[experimental] Mo3S4 (mean distance within Mo6 cluster, for Mo-Mo): bond length = 2.78 Å
[experimental] NdAl3(BO3)4 (R32, B(1)-O(1), for B-O): bond length = 1.392 Å